Laboratory data

Q: What unit cell has been measured for CsPd2F5 (orthorhombic)?
A: c = 10.79 Å.

Task: give the experimental result for VNiSi (Co2Si type).
Answer: unit cell a = 5.97 Å, b = 3.58 Å, c = 6.92 Å

Q: What unit cell has been measured for PtTe2 (P-3m1, CdI2 type)?
A: a = 4.02 Å, c = 5.22 Å.

Q: What unit cell has been measured for Tl3SbS4 (triclinic, synthetic)?
A: a = 6.29 Å, b = 6.36 Å, c = 11.65 Å.

Task: give the experimental result for LaIr2Ge2 (P4/nmm, CaBe2Ge2 type).
Answer: unit cell a = 4.27 Å, c = 10.13 Å

Q: What unit cell has been measured for Na4Mn4Ti5O18 (orthorhombic)?
A: a = 9.27 Å, b = 26.6 Å, c = 2.89 Å.

Task: give the experimental result for AgAsS2 (smithite, synthetic).
Answer: unit cell a = 17.2 Å, b = 7.76 Å, c = 15.16 Å

Task: give the experimental result for MnCl2 (R-3m, powder, CdCl2 type (C19), 298 K).
Answer: unit cell a = 3.71 Å, c = 17.57 Å

Task: give the experimental result for Sm2Fe17H2 (R-3m, polycrystal, Th2Zn17 type).
Answer: unit cell a = 8.65 Å, c = 12.51 Å

Q: What unit cell has been measured for Li0.92Ni1.08O2 (R-3m, powder, α-NaFeO2 type)?
A: a = 2.88 Å, c = 14.21 Å.

Q: What unit cell has been measured for HoBC (YBC type, orthorhombic, arc-melted)?
A: a = 3.38 Å, c = 3.59 Å.

Q: What unit cell has been measured for Mn (cubic, 298 K)?
A: a = 8.9 Å.